- K2Ca8Si16O41(H2O)16 (at 589 nm, apophyllite): refractive index (measured) 1.536
- Al2O3 (at 404.656 nm, sapphire, in the basal plane, 297 K): refractive index (measured) 1.7858
- Ca6(CO3)1.58(Si2O7)0.21(OH)7Cl0.50(OH)0.08(H2O)0.42 (Pnma, at 589 nm, defernite, least principal value): refractive index (measured) 1.544
- MgO (at 5000 nm): refractive index (measured) 1.64